Experiment gives Fe (pure, saturation flux density, 298 K) a saturation magnetisation of 2.16 T. Experiment gives Fe3O4 (spinel, 0 K) a saturation magnetisation of 0.641 T. Experiment gives Gd2Fe14B (4.2 K) a saturation magnetisation of 0.9 T. Experiments find that Gd0.47Y2.53Fe3.95Ga1.05O12 (Ia-3d, film, garnet, LPE epitaxial film on {111} Gd3Ga5O12) has a saturation magnetisation of 0.015 T. Experiments find that Fe (99.95% purity, saturation flux density) has a saturation magnetisation of 2.14 T. Experiments find that Eu1.5Gd1.5Al0.5Fe4.5O12 (Ia-3d, garnet, flux-grown) has a saturation magnetisation of 0.0219 T. Experiment gives Y2Fe14B (tetragonal) a saturation magnetisation of 1.37 T. Experiment gives Y3Fe5O12 (garnet, 77 K) a saturation magnetisation of 0.2315 T. Experiment gives Eu0.8Yb0.2Y2Ga1Fe4O12 (Ia-3d, film, garnet, 4.1 um thick film) a saturation magnetisation of 0.021 T. Experiments find that Fe0.65Co0.35 (permendur, spontaneous magnetisation) has a saturation magnetisation of 2.45 T. Experiment gives Fe0.502Co0.476V0.022 (2V-49Co-Fe wt%) a saturation magnetisation of 2.3 T. Experiment gives Fe (Im-3m, A2) a saturation magnetisation of 2.202 T. Experiment gives Ba2Zn2Fe28O46 (X-type hexaferrite) a saturation magnetisation of 0.581 T. Experiment gives Gd0.6Y2.4Fe4.3Ga0.7O12 (film) a saturation magnetisation of 0.045 T. Experiments find that Fe3O4 (Fd-3m, inverse spinel, 293 K) has a saturation magnetisation of 0.6003 T. Experiment gives EuFeO3 (orthoferrite (perovskite), weak net moment of canted antiferromagnet, 298 K) a saturation magnetisation of 0.00829 T. Experiment gives Mn3.8Co0.2N (film, MBE film on SrTiO3(001), c/a < 1, 298 K) a saturation magnetisation of 0.0754 T. Experiments find that EuSe (4.2 K) has a saturation magnetisation of 1.32 T. Experiments find that Fe0.764Al0.236 (87Fe-13Al by weight) has a saturation magnetisation of 1.2 T. Experiment gives Y3Fe5O12 (298 K) a saturation magnetisation of 0.176 T. Experiment gives Lu1.8Sm1.2Fe5O12 (film, garnet) a saturation magnetisation of 0.175 T. Experiment gives Fe (polycrystal, annealed ingot iron, commercial purity) a saturation magnetisation of 2.13 T. Experiments find that Mn58Ga42 (P4/mmm, film, L1_0, MBE film on GaN (0001), 300 K) has a saturation magnetisation of 0.377 T. Experiment gives Fe2O3 (powder, γ (maghemite), acicular recording particles) a saturation magnetisation of 0.465 T. Experiments find that Ba3Co2Fe24O41 (Co2Z hexaferrite) has a saturation magnetisation of 0.27 T. Experiments find that CrI3 (P3112) has a saturation magnetisation of 0.269 T. Experiment gives DyFeO3 (weak ferromagnetism of canted antiferromagnet, along easy axis, along c, 298 K) a saturation magnetisation of 0.0128 T. Experiments find that FePt (P4/mmm, L1_0) has a saturation magnetisation of 1.433 T. Experiment gives Fe (polycrystal, purified iron sheet, 99.95% Fe, annealed) a saturation magnetisation of 2.15 T. Experiment gives Fe0.6Ni0.4 (P4/mmm, film, L1_0, partially ordered, alternate monolayer deposition) a saturation magnetisation of 1.847 T. Experiments find that Dy has a saturation magnetisation of 3.67 T. Experiment gives (MgO)0.35(MnO)0.25(Fe2O3)0.40 a saturation magnetisation of 0.3 T.